- UO2 (ceramic, 95% dense, 298 K): thermal conductivity (measured) 8.68 W/(m K)
- Fe (300 K): thermal conductivity (measured) 79.9 W/(m K)
- Fe (473 K): thermal conductivity (measured) 61 W/(m K)
- NaBr (Fm-3m, NaCl structure, 298 K): thermal conductivity (measured) 2.5 W/(m K)
- MnSi1.73 (293 K): thermal conductivity (measured) 4 W/(m K)
- Bi2Te3 (in the basal plane): thermal conductivity (measured) 3.24 W/(m K)
- Bi0.5Sb1.5Te3 (p-type ingot, total, 473 K): thermal conductivity (measured) 1.9 W/(m K)
- SnSe (Pnma, polycrystal, powder processed in inert glovebox, unoxidised, 773 K): thermal conductivity (measured) 0.25 W/(m K)
- HfC (ceramic, pressed and sintered, 1473 K): thermal conductivity (measured) 17 W/(m K)
- ZrSiO4 (ceramic, zircon, corrected to zero porosity, 873 K): thermal conductivity (measured) 4.646 W/(m K)
- Zn (173 K): thermal conductivity (measured) 115.14 W/(m K)
- Si (298 K): thermal conductivity (measured) 148.2 W/(m K)
- Sn (polycrystal, white, 100 K): thermal conductivity (measured) 82 W/(m K)
- SiO2 (amorphous, 150 K): thermal conductivity (measured) 0.8 W/(m K)
- NaCl (halite, approximate value for rock-forming mineral): thermal conductivity (measured) 6.3 W/(m K)
- B4C (R-3m): thermal conductivity (measured) 30 W/(m K)
- SiO2 (amorphous, vitreous silica, approximate, 373 K): thermal conductivity (measured) 1.5 W/(m K)
- Pb (commercially pure metal, 293 K): thermal conductivity (measured) 35 W/(m K)
- CuAlO2 (delafossite, bulk material, 298 K): thermal conductivity (measured) 3.5 W/(m K)
- SiO2 (amorphous, high purity, 300 K): thermal conductivity (measured) 1.38 W/(m K)
- Ag (Fm-3m, 500 K): thermal conductivity (measured) 413 W/(m K)
- PbTe (3.2e+18 carriers per cm³, n-type, PbI2-doped ingot, 298 K): thermal conductivity (measured) 2 W/(m K)
- SiC (ceramic, sintered): thermal conductivity (measured) 40 W/(m K)
- SiC (ceramic, α, sintered, 298 K): thermal conductivity (measured) 87 W/(m K)
- Al (solid at melting point, 931 K): thermal conductivity (measured) 211 W/(m K)
- Al2O3 (ceramic, nominal 99.9% Al2O3, typical value, 373 K): thermal conductivity (measured) 27.6 W/(m K)
- Sr(Ti0.2Fe0.2Mo0.2Nb0.2Cr0.2)O3 (perovskite, 1100 K): thermal conductivity (measured) 0.7 W/(m K)
- Sn (β, 293 K): thermal conductivity (measured) 65 W/(m K)
- Mg (99.9% pure, 293 K): thermal conductivity (measured) 171 W/(m K)
- CoSi2 (approximate, along [111], 360 K): thermal conductivity (measured) 38.1 W/(m K)
- (SnS)1.2(TiS2)2 (ceramic, misfit layer compound, lattice part, n-type, spark plasma sintered, 700 K): thermal conductivity (measured) 0.3 W/(m K)
- Y3Al5O12 (ceramic): thermal conductivity (measured) 12 W/(m K)